Laboratory data

Q: What linear thermal expansion coefficient has been measured for LaGaO3 (average)?
A: 8.8 10⁻⁶/K.

Q: What linear thermal expansion coefficient has been measured for MgAl2O4 (film, cubic, flame-sprayed coating, 98% pure, 6% porosity, 294 to 1366 K)?
A: 8.1 10⁻⁶/K.

Task: give the experimental result for IrO2 (along c, 300 K).
Answer: linear thermal expansion coefficient 1.7 10⁻⁶/K

Task: give the experimental result for Al6Si2O13 (ceramic, mullite, 298 to 1273 K).
Answer: linear thermal expansion coefficient 5.2 10⁻⁶/K

Q: What linear thermal expansion coefficient has been measured for ZrO2 (ceramic, commercial gauge block ceramic)?
A: 10 10⁻⁶/K.

Q: What linear thermal expansion coefficient has been measured for Ti (hcp, 293 to 313 K)?
A: 8.4 10⁻⁶/K.

Task: give the experimental result for Ni (Fm-3m, cubic).
Answer: linear thermal expansion coefficient 13 10⁻⁶/K

Q: What linear thermal expansion coefficient has been measured for Pt (123 K)?
A: 7.4 10⁻⁶/K.

Q: What linear thermal expansion coefficient has been measured for U (α, along b, 298 to 598 K)?
A: -2.4 10⁻⁶/K.

Q: What linear thermal expansion coefficient has been measured for (Fe0.97Mn0.03)3C (polycrystal, cementite, mean from 293 K to Curie temperature, along b, 293 K)?
A: 1 10⁻⁶/K.

Q: What linear thermal expansion coefficient has been measured for C (graphite, 323 K)?
A: 6 10⁻⁶/K.

Task: give the experimental result for Zn (in the basal plane, 100 K).
Answer: linear thermal expansion coefficient 4.1 10⁻⁶/K

Task: give the experimental result for KAlSi3O8 (potassium feldspar, mean linear).
Answer: linear thermal expansion coefficient 6.6 10⁻⁶/K

Q: What linear thermal expansion coefficient has been measured for WC (mean coefficient, along c, 278 K)?
A: 7.4 10⁻⁶/K.

Task: give the experimental result for Zn (approximate value, along c).
Answer: linear thermal expansion coefficient 60 10⁻⁶/K

Task: give the experimental result for NaHf2(PO4)3 (R-3c, NZP type, along c, 298 to 1273 K).
Answer: linear thermal expansion coefficient 18 10⁻⁶/K

Task: give the experimental result for AlN (P63mc, ceramic, wurtzite, hot pressed, 2% porosity).
Answer: linear thermal expansion coefficient 5.6 10⁻⁶/K

Task: give the experimental result for ThSiO4 (α, tetragonal, along a, 1173 K).
Answer: linear thermal expansion coefficient 4.7 10⁻⁶/K

Task: give the experimental result for BiI3 (along c).
Answer: linear thermal expansion coefficient 51 10⁻⁶/K

Task: give the experimental result for La0.84Sr0.16Mn0.6Fe0.4O3.
Answer: linear thermal expansion coefficient 12 10⁻⁶/K

Q: What linear thermal expansion coefficient has been measured for KCl (400 K)?
A: 41 10⁻⁶/K.

Task: give the experimental result for Th0.941U0.059O2 (Fm-3m, fluorite, 293 to 1173 K).
Answer: linear thermal expansion coefficient 10 10⁻⁶/K

Task: give the experimental result for BaTiO3 (tetragonal, mean linear, averaged over directions, 273 to 373 K).
Answer: linear thermal expansion coefficient 7 10⁻⁶/K

Q: What linear thermal expansion coefficient has been measured for ZnSe (cubic, 300 K)?
A: 6.9 10⁻⁶/K.